Researchers measured Fe0.40Mn0.55Al0.05 (Fm-3m, powder, fcc, disordered alloy) and found that its magnetic order is antiferromagnetic.

Researchers measured Tb (bulk) and found that its magnetic order is ferromagnetic.

Researchers measured Nd0.5Sr0.5MnO3 (CE-type, charge-ordered low-temperature state) and found that its magnetic order is antiferromagnetic.

When La0.7Ca0.175Sr0.125MnO3 (film) is measured, the magnetic order is ferromagnetic.

When HoAu2 (I4/mmm, polycrystal, MoSi2 type) is measured, the magnetic order is antiferromagnetic.

When Co82Zr6Mo12 is measured, the magnetic order is ferromagnetic.

When CuCrO2 is measured, the magnetic order is antiferromagnetic.

Researchers measured LaSrFeO4 (K2NiF4 type) and found that its magnetic order is antiferromagnetic.

When KNiF3 (perovskite, G-type) is measured, the magnetic order is antiferromagnetic.

When CePtSi3 (I4mm, BaNiSn3 type) is measured, the magnetic order is antiferromagnetic.

Researchers measured Y2.66Gd0.34Fe4.19Al0.67Mn0.09O12 (Ia-3d, ceramic, garnet) and found that its magnetic order is ferrimagnetic.

When DyMo6S8 (Chevrel) is measured, the magnetic order is antiferromagnetic.